Zr3Tl is a metallic conductor, and has no forbidden gap. TlSe is a semiconductor whose forbidden gap is 0.74 eV. It takes around 2.45 eV to lift an electron across the forbidden gap of TlGaS2. Eg(Tl2CdGeSe4) = 1.71 eV. Nb3Tl is a metal (Eg = 0 eV). TlInS2 (Eg = 2.2 eV) is a semiconductor.